Reported measurements

| composition | density [g/cm³], experimental |
|---|---|
| Ca0.4Sr0.6Fe11.7La0.3O19 (P63/mmc, ceramic, magnetoplumbite) | 5.09 |
| Ca1.5Pr0.5MnO4 (tetragonal) | 4.85 |
| Ba(Nd0.5Re0.5)O3 (perovskite-type) | 7.554 |
| FeS2 (Pnnm, marcasite, specific gravity of natural mineral) | 4.9 |
| CaCO3(H2O)6 (C2/c, ikaite, X-ray density from cell) | 1.831 |
| CrSi (cubic) | 5.43 |
| Al (specific gravity relative to water) | 2.7 |
| HfO2 (tetragonal, theoretical density) | 10.01 |
| Zn (commercially pure, relative density) | 7.1 |
| TaBe12 | 4.1 |
| Sr3Ge2O4Se3 (trigonal, calculated from X-ray cell) | 4.6 |
| Zn2(AsO4)(OH) (adamite, natural mineral) | 4.338 |
| CaMoO4 (powellite) | 4.26 |
| NiSeO4 (Cmcm, powder, NiSO4 type, X-ray density, 298 K) | 4.808 |
| CaAl2(Si2O7)(OH)2(H2O) (lawsonite, natural mineral, from specific gravity) | 3.09 |
| LiY(PO3)4 (C2/c, 298 K) | 3.106 |
| Li9Ge4 (Cmcm, X-ray density) | 2.71 |
| Fe (α, bcc, 298 K) | 7.86 |
| W2C (hexagonal) | 17.13 |
| Mg (P63/mmc, hcp, 293 K) | 1.75 |
| RhSb2 | 9 |
| Sr2AlF5CO3 (stenonite, monoclinic) | 3.86 |
| KMg3AlSi3O10F2 (monoclinic fluorphlogopite) | 2.85 |
| RbCoF3 (perovskite) | 4.76 |
| NaAl3Si3O10(OH)2 (paragonite, calculated from X-ray cell) | 2.907 |
| MgCO3 (R-3c, magnesite, from specific gravity) | 3 |
| Ca(Yb0.5Nb0.5)O3 (perovskite-type) | 5.708 |
| Ag0.98Au0.02 (294 K) | 10.66 |
| Ca(Sm0.5Ta0.5)O3 (perovskite-type) | 6.362 |
| Cu (polycrystal, annealed) | 8.9 |
| Se | 4.7 |
| MnSO4(H2O)1 (monoclinic, 298 K) | 2.95 |